Measured properties

composition & method & density [g/cm³] \\
\hline
Cs2O2 (orthorhombic) & experiment & 4.7 \\